Values from experiment

composition	static permittivity (measured)
Al2O3 (integrated-circuit substrate material)	10
BN (ceramic, at 1 MHz)	4
CuBr (F-43m, zincblende, 298 K)	8
Nb2O5 (amorphous, film, anodic oxide capacitor dielectric, 293 K)	41
SrTiO3 (tetragonal perovskite, low-temperature saturation value, quantum paraelectric, 4 K)	20000
SiO2 (amorphous)	3.5
PbZr0.45Ti0.55O3 (film, sputtered, along polarisation direction)	400
MgO	9.742